formula	superconducting temperature (measured) [K]
Y0.5Eu0.5SrBaCu3O6.94 (polycrystal, orthorhombic perovskite, oxygen-annealed only)	82.1
Zn	0.87
AgMo6Se8 (Chevrel phase)	6
Cr (film, ion-beam sputtered film)	1.52
HoMo6S8 (approximate)	2
LaAl2 (Fd-3m, C15)	3.24
Mo6S6I2	14
CoHf2 (Fd-3m, NiTi2 type)	0.5